The gap is 1.32 eV for bismuth selenide iodide and 3.04 eV for Cs2PbI2Cl2.